Researchers measured Zr (hexagonal, 298 K) and found that its elastic constant C55 is 32 GPa.
Researchers measured KAlSi3O8 (microcline, treated as monoclinic, 298 K) and found that its elastic constant C55 is 24 GPa.
Researchers measured Mg2SiO4 (forsterite, 300 K) and found that its elastic constant C55 is 81.5 GPa.
Researchers measured Ga and found that its elastic constant C55 is 41.55 GPa.
Researchers measured NaNO2 and found that its elastic constant C55 is 9.9 GPa.
Researchers measured U (α, adiabatic, 298 K) and found that its elastic constant C55 is 73.42 GPa.
When NH4LiSO4 (305.15 K) is measured, the elastic constant C55 is 9.87 GPa.
When Mg0.8Fe0.2SiO3 (orthorhombic pyroxene, 298 K) is measured, the elastic constant C55 is 75.5 GPa.
When Na0.47Ca0.53Al1.53Si2.47O8 (plagioclase, natural An53, finely twinned, treated as monoclinic, X=a Y=b Z=c*) is measured, the elastic constant C55 is 33 GPa.
Researchers measured Mg0.845Fe0.152SiO3 (orthorhombic pyroxene, 298 K) and found that its elastic constant C55 is 76.4 GPa.
Researchers measured SrSO4 (celestite, 298 K) and found that its elastic constant C55 is 27.9 GPa.
When BaSO4 (barite, 298 K) is measured, the elastic constant C55 is 28.74 GPa.
When Mg1.8Fe0.2SiO4 (olivine, ambient value from linear fit to pressure data, 298 K) is measured, the elastic constant C55 is 77.2 GPa.
When BaSO4 (barite, 298 K) is measured, the elastic constant C55 is 28.74 GPa.
Researchers measured Mg2SiO4 (forsterite, 1700 K) and found that its elastic constant C55 is 61 GPa.
When MgSiO3 (enstatite, 298 K) is measured, the elastic constant C55 is 76 GPa.